Measurements on InGaMnO4 (R-3m, (1,1)-type) yield a unit cell of a = 3.311 Å.

Measurements on Ti0.5Nb0.25Hf0.25 (polycrystal, bcc, cold-worked 99.9%) yield a unit cell of a = 3.35 Å.

Measurements on BaFe(CN)5NO(H2O)3 yield a unit cell of a = 7.62 Å, b = 19.394 Å, c = 8.631 Å.

Measurements on NbZn2 (P63/mmc, hexagonal) yield a unit cell of a = 5.06 Å, c = 16.35 Å.

By experiment, one obtains for SiO2 (P6322, β-tridymite (intermediate)) a unit cell of a = 5.01 Å.

Measurements on YbFeZn7O10 (R-3m, (1,7)-type) yield a unit cell of a = 3.307 Å, c = 72.19 Å.

Measurements on CrSi2 (grown from tin flux, composition CrSi1.96) yield a unit cell of a = 4.426 Å, c = 6.375 Å.

Measurements on PuMg2 (Fm-3m, CaF2 type) yield a unit cell of a = 7.34 Å.

Measurements on Ni9BiSbS8 (P4/mmm, hauchecornite) yield a unit cell of a = 7.29 Å, c = 5.4 Å.

By experiment, one obtains for MnOOH (manganite (gamma), pseudo-orthorhombic cell, nonstandard setting B21/d) a unit cell of b = 5.25 Å, c = 5.71 Å.

Measurements on Be3Al2Si6O18 (P6/mcc, beryl, alkali-free natural beryl) yield a unit cell of a = 9.21 Å, c = 9.17 Å.

By experiment, one obtains for V40Fe8Ti26Cr26 (Im-3m, bcc) a unit cell of a = 3.03 Å.

Measurements on K3Co(NO2)6 yield a unit cell of a = 10.47 Å.

By experiment, one obtains for IrPS (pyrite-type derivative, 298 K) a unit cell of a = 5.65 Å.

Measurements on EuGdCuTe3 (Pnma) yield a unit cell of a = 11.376 Å, b = 4.34 Å, c = 14.347 Å.

Measurements on Co2C (C18) yield a unit cell of a = 2.91 Å, b = 4.469 Å.

Measurements on SiO2 (P3121, α quartz) yield a unit cell of a = 4.903 Å, c = 5.393 Å.

Measurements on LaC2 (tetragonal, face-centred cell) yield a unit cell of a = 5.551 Å, c = 6.543 Å.

Measurements on NiS2 (Pa-3, pyrite type) yield a unit cell of a = 5.67 Å.

Measurements on C60 (pristine) yield a unit cell of a = 14.23 Å.

Measurements on Fe(OH)3 (bernalite, up to 0.25 H2O per formula unit) yield a unit cell of a = 7.544 Å, b = 7.56 Å, c = 7.558 Å.

By experiment, one obtains for VS (hexagonal) a unit cell of a = 3.367 Å, c = 5.825 Å.

By experiment, one obtains for LiNi0.5Mn0.5O2 (R-3m, α-NaFeO2 type) a unit cell of a = 2.892 Å, c = 14.3 Å.

By experiment, one obtains for CaC2 (I4/mmm, C11, CaC2 type, form stable below 480 C) a unit cell of a = 3.87 Å, c = 6.37 Å.

By experiment, one obtains for S (α (orthorhombic)) a unit cell of a = 10.44 Å, b = 12.84 Å, c = 24.37 Å.

Measurements on CsCd13 (Fm-3c, D2_3) yield a unit cell of a = 13.89 Å.

By experiment, one obtains for (H(H2O)0.26)12Sb12O36 (Im-3) a unit cell of a = 9.47 Å.

By experiment, one obtains for Cu2MnSnS4 (I-42m, stannite, 300 K) a unit cell of a = 5.49 Å, c = 10.72 Å.

Measurements on Al2.25Nb0.75Ti3 (P-3m1, ω, twinned crystal) yield a unit cell of a = 4.555 Å, c = 5.542 Å.

By experiment, one obtains for Lu3InS6 (Sm3InS6 type) a unit cell of a = 16.72 Å, b = 13.67 Å, c = 3.86 Å.

Measurements on BiOCl (P4/nmm, bismoclite, 299 K) yield a unit cell of c = 7.369 Å.

By experiment, one obtains for EuCl2 (powder, PbCl2 type, Pbnm setting, 298 K) a unit cell of b = 7.528 Å.